[measured] Pb(Mg0.2233Nb0.4467Ti0.33)O3 (free (constant stress), along poling direction): static permittivity = 8200